The band gap of titanium monoboride is 0 eV, as it is metallic. Vanadium monoboride (VB) is metallic, so its band gap is 0 eV.